Laboratory data

NaCo2O4 (in the basal plane, 300 K) by measurement -> resistivity 200 μΩ cm
ZrN (film, ion-plated hard coating) by measurement -> resistivity 30 μΩ cm
Al (cubic, 293 K) by measurement -> resistivity 2.7 μΩ cm
In (I4/mmm, tetragonal, In type) by measurement -> resistivity 8 μΩ cm